KB5O8(H2O)4 (orthorhombic, 293 K) by measurement -> elastic constant C22 35.9 GPa